Experimental results

- LiBeAs (P4/nmm, ZrSiS type, for Be-As): bond length (experimental) 2.33 Å
- K1.75Pt(CN)4(H2O)1.5 (P-1, shorter of two intrachain distances, for Pt-Pt, 298 K): bond length (experimental) 2.961 Å
- KNbO3 (perovskite, for K-O): bond length (experimental) 2.83 Å
- NiP (within P-P pairs, for P-P): bond length (experimental) 2.43 Å
- NaCaNb2O6F (Fd-3m, pyrochlore, for Nb-O): bond length (experimental) 1.95 Å
- Cr (Im-3m, bcc (A2), for Cr-Cr, 100 K): bond length (experimental) 2.498 Å
- Cs2CrO4 (Pnma, for Cr-O): bond length (experimental) 1.649 Å
- WO2 (distorted rutile, short metal-metal bonded pair, for W-W): bond length (experimental) 2.49 Å
- PrClH2 (R-3m, for Pr-Cl): bond length (experimental) 2.87 Å
- CaAl4O7 (C2/c, monoclinic, average over 7 neighbours, for Ca-O): bond length (experimental) 2.525 Å
- XeF6 (solid, within square-pyramidal XeF5+ units of tetrameric polymorphs; fluoride bridges are longer, for Xe-F): bond length (experimental) 1.84 Å
- Tl2SnCl6 (cubic, for Sn-Cl): bond length (experimental) 2.39 Å
- NbO2 (I41/a, low-temperature tetragonal (distorted rutile), Nb(2)-O(3'), for Nb-O): bond length (experimental) 2.23 Å
- Eu (Im-3m, bcc, W type, for Eu-Eu): bond length (experimental) 3.97 Å
- Pb3(PO4)2 (P63/m, P6_3/m, grand mean over phosphate tetrahedra, for P-O): bond length (experimental) 1.55 Å
- Ba(AlO(OH)2)2 (Pbca, α, shortest of several Al-O distances, for Al-O): bond length (experimental) 1.71 Å